Laboratory data

Q: What resistivity has been measured for UN (Fm-3m, NaCl type, mean value over the temperature range, 298 to 1000 K)?
A: 200 μΩ cm.

Task: give the experimental result for Ag0.949Pd0.051 (polycrystal, 350 K).
Answer: resistivity 4.04 μΩ cm

Q: What resistivity has been measured for Zn (along c, 301 K)?
A: 5.7 μΩ cm.

Task: give the experimental result for Mg (near room temperature, 298 K).
Answer: resistivity 4.45 μΩ cm

Q: What resistivity has been measured for Yb (fcc, 298 K)?
A: 29.4 μΩ cm.

Task: give the experimental result for Al (Fm-3m, fcc, 99.99% purity, 293 K).
Answer: resistivity 2.6548 μΩ cm

Task: give the experimental result for Hf (heading says room temperature, text says near 0 C).
Answer: resistivity 32.1 μΩ cm

Q: What resistivity has been measured for Pt (2000 K)?
A: 62.76 μΩ cm.

Task: give the experimental result for Th (polycrystal, 293 K).
Answer: resistivity 14.1 μΩ cm

Task: give the experimental result for Cr (printed as conductivity).
Answer: resistivity 12 μΩ cm

Task: give the experimental result for Be (annealed, commercial purity, 293 K).
Answer: resistivity 4 μΩ cm

Task: give the experimental result for Ni (Fm-3m, fcc, 295 K).
Answer: resistivity 7.05 μΩ cm

Q: What resistivity has been measured for Ba (78.2 K)?
A: 6.65 μΩ cm.

Q: What resistivity has been measured for UN?
A: 208 μΩ cm.

Task: give the experimental result for Cu0.890Al0.110 (alloy, composition converted from wt%, 400 K).
Answer: resistivity 10.7 μΩ cm

Task: give the experimental result for Sn (polycrystal, β, random orientation).
Answer: resistivity 11.1 μΩ cm